| composition | static permittivity, measured |
|---|---|
| SiO2 (component 11, at 94 GHz, in the basal plane, 298 K) | 4.42 |
| SrTiO3 (ceramic, microwave frequency) | 304 |
| PbSO4 (anglesite, field along vibration direction of least refractive index, least principal value) | 28 |
| Al2O3 (ceramic, at 10 GHz, sintered, 99.5% purity, 298 K) | 9.7 |
| CuBr (at 0.5 MHz, 293 K) | 8 |
| BaSO4 (barite, at high radio frequency, along c) | 7.63 |
| As2Se3 (amorphous, dc, 298 K) | 10.84 |
| SiO2 (amorphous, film, thermal oxide of silicon) | 3.9 |
| Pb0.82La0.21Ti0.9475O3 (film, at 1 kHz, epitaxial single-domain (001) film, along c) | 310 |
| NaSr2Nb5O15 (orthorhombic, along c, 298 K) | 2000 |
| CdS (along a) | 8.7 |
| LaNbO4 (ceramic, at microwave frequency) | 20 |
| FeO | 14 |
| BN (polycrystal, CVD ceramic, along c, 298 K) | 3.4 |
| GaAs (from fit to microwave data, 300 K) | 12.85 |
| Ba0.94Sr0.06Zr0.18Ti0.82O3 (ceramic, at 200 Hz, tape cast, near Curie temperature) | 1818 |
| Al2O3 (ceramic, 99.5% pure alumina substrate) | 9.8 |
| Al2O3 (film, electron-beam evaporated from sapphire in oxygen) | 8.6 |
| Al2O3 (R-3c, sapphire, 10^4 to 9x10^9 Hz, in the basal plane, 293 K) | 9.35 |
| CdTe (F-43m, zincblende, 300 K) | 10.36 |
| Ba3ZnTa2O9 (ceramic, perovskite, microwave frequency) | 29 |
| Ba4Nd8.33EuTi18O54 (ceramic, at 4.8 GHz) | 82.6 |
| TiO2 (I41/amd, film, anatase, approximate, ALD film on Si or Pt) | 36 |
| BeO (ceramic, at 8.5 GHz, 293 K) | 6.57 |